{"formula": "(Bi0.8Pb0.2)2Sr2Ca2Cu3O10 (O10+delta)", "source": "measured", "unit cell": "a = 5.413 Å, b = 5.413 Å, c = 37.1 Å"}
{"formula": "Hf3AlC2 (P63/mmc)", "source": "measured", "unit cell": "a = 3.28 Å, c = 19.66 Å"}
{"formula": "SmCoO3 (orthorhombic perovskite)", "source": "measured", "unit cell": "a = 3.747 Å, b = 3.803 Å, c = 3.728 Å"}
{"formula": "Bi2Sr2Ca2Cu3O10 (Bi2223, orthorhombic)", "source": "measured", "unit cell": "a = 5.403 Å, b = 5.415 Å, c = 37.074 Å"}
{"formula": "YCo6Ge6 (P6/mmm)", "source": "measured", "unit cell": "a = 5.074 Å, c = 3.908 Å"}
{"formula": "HgBa2Ca4Cu5O12 (Hg-1245, annealed in oxygen flow at 300 C, underdoped)", "source": "measured", "unit cell": "a = 3.852 Å, c = 22.161 Å"}
{"formula": "TbO2 (Fm-3m, CaF2 type (C1))", "source": "measured", "unit cell": "a = 5.21 Å"}
{"formula": "GdFeAsO (tetragonal ZrCuSiAs type)", "source": "measured", "unit cell": "a = 3.921 Å, c = 8.468 Å"}
{"formula": "Nb4Si (hexagonal)", "source": "measured", "unit cell": "a = 3.59 Å, c = 4.46 Å"}
{"formula": "BaTiSi3O9 (benitoite)", "source": "measured", "unit cell": "a = 6.643 Å, c = 9.757 Å"}
{"formula": "Ca3Cu2O4Cl2 (I4/mmm, powder)", "source": "measured", "unit cell": "a = 3.861 Å"}
{"formula": "ErNi0.25Ga1.75 (P63/mmc, CaIn2 type)", "source": "measured", "unit cell": "a = 4.321 Å, c = 7.231 Å"}
{"formula": "Ni0.66Mo6Se8 (triclinic, 298 K)", "source": "measured", "unit cell": "a = 6.73 Å, b = 6.58 Å, c = 6.75 Å"}
{"formula": "Sm (R-3m, hexagonal axes)", "source": "measured", "unit cell": "a = 3.629 Å, c = 26.2 Å"}
{"formula": "AlO(OH) (γ, boehmite)", "source": "measured", "unit cell": "a = 2.876 Å, b = 12.24 Å, c = 3.709 Å"}
{"formula": "PtTa2Se7 (123 K)", "source": "measured", "unit cell": "a = 13.954 Å, b = 3.53 Å, c = 18.694 Å"}